Laboratory data

## Nb0.139Mo0.323Ru0.347Rh0.091Pd0.100 (P63/mmc, hcp, calorimetric)
Measured results
Debye temperature: 328 K

## Au (moderate-temperature value)
Measured results
Debye temperature: 170 K

## KCl0.402Br0.598 (Fm-3m, rock salt, Hill average from single-crystal constants, elastic, 298 K)
Measured results
Debye temperature: 188 K

## C (graphite)
Measured results
Debye temperature: 1970 K

## CaTiO3 (perovskite, from room-temperature elastic moduli, elastic, 298 K)
Measured results
Debye temperature: 750 K

## Gd (Debye fit to heat capacity where Cv is about half the Dulong-Petit value, calorimetric)
Measured results
Debye temperature: 152 K

## La1.85Sr0.15CuO4 (nominal O4, calorimetric)
Measured results
Debye temperature: 450 K

## Al (referred to 0 K)
Measured results
Debye temperature: 428 K

## Ca (fit where Cv is about half the Dulong-Petit value, calorimetric)
Measured results
Debye temperature: 230 K

## IrSi3 (P63mc, hexagonal, calorimetric)
Measured results
Debye temperature: 516 K

## C (diamond)
Measured results
Debye temperature: 2340 K

## Au (bulk metal, resistivity, 78 to 293 K)
Measured results
Debye temperature: 192 K

## Kr (Fm-3m, fcc, low-temperature limit, calorimetric)
Measured results
Debye temperature: 72 K

## Na8Si46 (clathrate type-I, calorimetric)
Measured results
Debye temperature: 371 K

## Sc (P63/mmc, hcp (α), value at 0 K)
Measured results
Debye temperature: 347 K

## Ba8Zn8Ge38 (diffraction)
Measured results
Debye temperature: 251 K

## Cu (limit T to 0 K, elastic, 0 K)
Measured results
Debye temperature: 344 K

## Th (for T near half the Debye temperature, calorimetric)
Measured results
Debye temperature: 140 K

## Pd (chosen to fit specific heat at 100-300 K, calorimetric, 100 to 300 K)
Measured results
Debye temperature: 275 K

## MgO (Fm-3m, periclase, from room-temperature elastic data, elastic, 298 K)
Measured results
Debye temperature: 942 K

## Cr (fitted from about one third of Debye temperature up to it, resistivity)
Measured results
Debye temperature: 485 K

## Si (calorimetric, 1 to 100 K)
Measured results
Debye temperature: 658 K

## KBr (from elastic constants, elastic)
Measured results
Debye temperature: 173 K

## NaCl (Fm-3m, rock-salt, from low-temperature specific heat, calorimetric)
Measured results
Debye temperature: 321 K